Task: give the experimental result for Cr (273 to 373 K).
Answer: resistivity 13 μΩ cm

Task: give the experimental result for Gd (along a, 298 K).
Answer: resistivity 140 μΩ cm

Task: give the experimental result for Po (298 K).
Answer: resistivity 45.8 μΩ cm

Q: What resistivity has been measured for Au0.005Pd0.995 (1 wt% Au, 100 K)?
A: 3.01 μΩ cm.

Task: give the experimental result for Cr (ideal, residual resistivity subtracted, 160 K).
Answer: resistivity 5.2 μΩ cm

Task: give the experimental result for W (film, sputtered film, high-purity target).
Answer: resistivity 10 μΩ cm

Q: What resistivity has been measured for Cu (conductivity)?
A: 1.71 μΩ cm.

Q: What resistivity has been measured for Hf (hexagonal, 298 K)?
A: 35.1 μΩ cm.

Task: give the experimental result for Ni (film, electroplated, 100 um thick, 298 K).
Answer: resistivity 7.3 μΩ cm

Task: give the experimental result for YBa2Cu2.95Fe0.05O7 (ceramic, sintered bar, approximate value, oxygen content about 7, 298 K).
Answer: resistivity 500 μΩ cm

Task: give the experimental result for Fe (273 K).
Answer: resistivity 8.68 μΩ cm

Q: What resistivity has been measured for Cu (film, thin-film electrode)?
A: 2.1 μΩ cm.

Q: What resistivity has been measured for Zr (P63/mmc, hcp, 673 K)?
A: 100 μΩ cm.

Q: What resistivity has been measured for Pd (1200 K)?
A: 36.21 μΩ cm.

Task: give the experimental result for Al (conductivity, low frequency, 298 K).
Answer: resistivity 2.63 μΩ cm

Q: What resistivity has been measured for Ga (along b, 298 K)?
A: 7.5 μΩ cm.

Task: give the experimental result for Mg (ideal, residual resistivity subtracted, 273 K).
Answer: resistivity 3.94 μΩ cm

Q: What resistivity has been measured for Ba (bcc, 293 K)?
A: 35.9 μΩ cm.

Q: What resistivity has been measured for Au0.88Al0.12 (ordered, annealed at 150 C)?
A: 20.7 μΩ cm.

Q: What resistivity has been measured for Fe0.562Ni0.438 (45 wt% Ni, soft magnetic alloy)?
A: 45 μΩ cm.

Task: give the experimental result for Ti0.806Mo0.194 (bcc, metastable, annealed 1200 C and quenched, 78 K).
Answer: resistivity 112 μΩ cm

Q: What resistivity has been measured for Cu (polycrystal, conductivity, cathode copper, 99.9% Cu)?
A: 1.72 μΩ cm.

Task: give the experimental result for C (pyrolytic carbon, in the basal plane, 293 K).
Answer: resistivity 400 μΩ cm

Q: What resistivity has been measured for ZrGe2 (orthorhombic)?
A: 126 μΩ cm.

Task: give the experimental result for Mg (at standard temperature, along a).
Answer: resistivity 4.53 μΩ cm

Q: What resistivity has been measured for As (α-metallic, 273 K)?
A: 26 μΩ cm.

Task: give the experimental result for Ni81Fe19 (film, fcc).
Answer: resistivity 20 μΩ cm

Task: give the experimental result for UPt3 (along c, 300 K).
Answer: resistivity 135 μΩ cm

Q: What resistivity has been measured for Al (listed as dc conductivity, 298 K)?
A: 2.86 μΩ cm.

Task: give the experimental result for Cu (fcc, 293 K).
Answer: resistivity 1.673 μΩ cm

Task: give the experimental result for Ag0.7978Pd0.2022 (400 K).
Answer: resistivity 10.78 μΩ cm

Task: give the experimental result for CoSi (293 K).
Answer: resistivity 86 μΩ cm